Measured properties

- Al (film, at 600 nm, evaporated on glass, 293 K): reflectance (experimental) 90 %
- Au (film, at 10000 nm, freshly evaporated): reflectance (experimental) 98.4 %
- Pt (at 404 nm): reflectance (experimental) 61.2 %
- CuGaS2 (gallite, in air, visible light, rounded): reflectance (experimental) 22 %